Laboratory data

[lab-measured] Ni (film, electroplated coating on copper): Young's modulus = 166.7 GPa
[lab-measured] SiO2 (amorphous, glass): Young's modulus = 70 GPa